{"formula": "Mg (hcp, to bcc)", "source": "experimental", "transition pressure [GPa]": 50}
{"formula": "HI (molecular solid, to monatomic metal)", "source": "experimental", "transition pressure [GPa]": 51}
{"formula": "Nd2O3 (P-3m1, A-type, to monoclinic P2/m, onset)", "source": "experimental", "transition pressure [GPa]": 27}
{"formula": "GaN (P63mc, wurtzite, to rock-salt (NaCl), on loading)", "source": "experimental", "transition pressure [GPa]": 47}
{"formula": "Mg2SiO4 (β (modified spinel), to γ (spinel), 1273 K)", "source": "experimental", "transition pressure [GPa]": 17.4}
{"formula": "CuGeO3 (to high-pressure phase whose structure depends on pressure medium)", "source": "experimental", "transition pressure [GPa]": 7}
{"formula": "InP (F-43m, zincblende, to NaCl structure, pressure increasing)", "source": "experimental", "transition pressure [GPa]": 10.8}
{"formula": "SnI4 (pressure amorphization)", "source": "experimental", "transition pressure [GPa]": 15}